Mn2(OH)B2O4(OH) (sussexite) | experimental | monoclinic angle β 95 °
Sm2(WO4)3 | experimental | monoclinic angle β 109.53 °
GaTe (monoclinic) | experimental | monoclinic angle β 104.4 °
Ca2(HSeO3)2(Se2O5) | experimental | monoclinic angle β 117.96 °
WCl4 | experimental | monoclinic angle β 132.4 °
NbS2Cl2 (NbS2Cl2 type, monoclinic, F2/m setting, Z = 8) | experimental | monoclinic angle β 96.7 °
CaCoF5 (CaCrF5 type) | experimental | monoclinic angle β 115.6 °
PbN2S2(NH3) (monoclinic) | experimental | monoclinic angle β 95.11 °